Experimental results

| compound | density [g/cm³], lab-measured |
|---|---|
| Cu | 8.929 |
| Pb4In9S17 (orthorhombic) | 5.9 |
| Ca3Al2(SiO4)3 (Ia-3d, garnet) | 3.596 |
| TlNO3 | 5.6 |
| Ca4F1.5(OH)0.5Si2O7 (P21/c, cuspidine, X-ray density) | 2.982 |
| Be3Al2Si6O18 (beryl) | 2.8 |
| SiO2 (amorphous, synthetic silica glass, initial density) | 2.204 |
| Mg2SiO4 (forsterite, mineral, 0-10 mol% fayalite) | 3.2 |